Experimental results

| formula | Knoop hardness [GPa], measured |
|---|---|
| GeO2 (amorphous) | 2.4 |
| Al2O3 (ceramic, load 0.98 N, 99.5% pure, sintered) | 18.4 |
| B4C | 26.9 |
| SiC (ceramic, 6H, 1 kgf load, sintered with 0.6 wt% B and 2 wt% C, 1.9% porosity, 96% 6H) | 20.1 |
| Al2O3 (ceramic, load 9.81 N, 99.5% pure, sintered) | 14.3 |
| Ge33As12Se55 (amorphous) | 1.41 |
| (ZrO2)0.98(Y2O3)0.02 (ceramic, hot-pressed, density 6.038 g/cm3) | 12.4 |
| Al6Si2O13 (ceramic, mullite, grain-growth annealed (M-75), load 0.98 N) | 12.8 |
| W | 4.8 |
| C (Fd-3m, (001) face, diamond, type I, load 4.9 N, along [100], 298 K) | 96.04 |
| SiC | 19.8 |
| Mo2C (hexagonal, maximum over indenter orientations and crystal faces) | 15.8 |
| B4C (trigonal) | 29 |
| LiNbO3 ((11-20) face, long edge of indenter along [0001], along c, 298 K) | 6.5 |
| GaP | 9.5 |
| SiC (ceramic, hot-pressed, 137.3 N load, single indentation with more severe cracking) | 16.7 |
| C (Fd-3m, diamond, 1 kgf load, 1273 K) | 31 |
| AlN (ceramic, hot pressed, typical value) | 13.5 |
| MgO (298 K) | 11 |
| SiC (P63mc, wurtzite) | 23.5 |
| B4C (HK0.1) | 30 |
| SiC (ceramic, densified with 1.65 wt% Al at 2200 C, mixed 4H/6H/15R polytypes, 298 K) | 19 |
| C (Fd-3m, diamond, 50 g load) | 80 |
| Si | 8.3 |
| C (Fd-3m, (111) face, diamond, Type II, along [11-2]) | 107.8 |
| C (Fd-3m, diamond) | 69.6 |
| Al2O3 (ceramic, hot pressed, typical value) | 15.2 |
| SiO2 (quartz) | 7.5 |
| SiC (ceramic, HK1, major grains in reaction-bonded SiC) | 21.2 |
| Al6Si2O13 (ceramic, mullite, grain-growth annealed (M-80), load 2.94 N) | 10.4 |
| AlN (ceramic, typical commercial ceramic) | 11.8 |
| SiC (hexagonal, minimum over indenter orientations and crystal faces) | 20.3 |